Reported measurements

[measured] S (face-centred orthorhombic): unit cell = a = 10.48 Å
[measured] CuBe2.35 (MgCu2 type (C15), A sites partly occupied by Be): unit cell = a = 5.94 Å